Values from experiment

According to lab measurements, PrNiO3 (film, on cooling, approximate, thin film on substrate) has a Néel temperature of 90 K.

According to lab measurements, CeCu2Si2 (I4/mmm, ThCr2Si2 type, A-phase, spin-density wave, Cu deficient) has a Néel temperature of 0.8 K.

In the laboratory, PrBa2Cu3O7 (ordering of Pr moments, not Cu moments) shows a Néel temperature of 17 K.

In the laboratory, YbVO3 (magnetic ordering temperature) shows a Néel temperature of 94 K.

According to lab measurements, HoFeO3 (orthoferrite, canted antiferromagnet, printed as Tc) has a Néel temperature of 643 K.

In the laboratory, LiCuVO4 (orthorhombically distorted inverse spinel) shows a Néel temperature of 2.3 K.

In the laboratory, RbFeCl3 (three-dimensional ordering of chain compound) shows a Néel temperature of 2.45 K.

In the laboratory, TmMn6Ge6 shows a Néel temperature of 482 K.

According to lab measurements, Sr2NiWO6 (bulk material) has a Néel temperature of 54 K.

According to lab measurements, TmVO3 (distorted perovskite, ordering of Tm sublattice) has a Néel temperature of 13 K.

According to lab measurements, Cu4O(SeO3)3 (monoclinic, further magnetic transition at 13 K) has a Néel temperature of 58 K.

In the laboratory, FePO4 (P3121, α) shows a Néel temperature of 24.2 K.

According to lab measurements, GdVO3 (Gd ordering, for Gd) has a Néel temperature of 7.5 K.

According to lab measurements, NiCl2(H2O)4 has a Néel temperature of 2.99 K.

According to lab measurements, BiFeO3 (rhombohedrally distorted perovskite, from Brillouin curve of hyperfine field) has a Néel temperature of 640 K.

In the laboratory, Er3Al2 (metamagnetic below this temperature) shows a Néel temperature of 9 K.

According to lab measurements, Pb2Sr2PrCu3O8 (Pr sublattice ordering) has a Néel temperature of 6 K.

According to lab measurements, Cr3S4 has a Néel temperature of 230 K.

According to lab measurements, Fe2O3 (amorphous, film, sputtered) has a Néel temperature of 100 K.

According to lab measurements, GdFeO3 (Pnma, ordering of Gd sublattice) has a Néel temperature of 2.6 K.

According to lab measurements, NiS has a Néel temperature of 264 K.

In the laboratory, UO2 (Fm-3m, fluorite, first-order transition) shows a Néel temperature of 30.4 K.

According to lab measurements, ErSb has a Néel temperature of 3.51 K.

In the laboratory, GdIrSi3 shows a Néel temperature of 15.5 K.

According to lab measurements, K2IrF6 has a Néel temperature of 0.46 K.

According to lab measurements, PrBa2Cu3O7 (rare-earth sublattice ordering, oxygen-rich) has a Néel temperature of 17 K.

In the laboratory, DyOOH (P21/m, powder, monoclinic) shows a Néel temperature of 7.2 K.

According to lab measurements, BaCo2(AsO4)2 (approximate, incommensurate or helical order) has a Néel temperature of 5.4 K.

According to lab measurements, NpPt3 (approximate) has a Néel temperature of 30 K.

According to lab measurements, MnTiO3 (R-3, MnTiO3 I, ilmenite) has a Néel temperature of 62.3 K.

In the laboratory, Ho (P63/mmc, hcp, antiferromagnetic spiral phase) shows a Néel temperature of 132 K.

According to lab measurements, Pr1.2Ba1.8Cu3O7 (Pr sublattice ordering, approximate, nominal oxygen content, for Pr) has a Néel temperature of 15.5 K.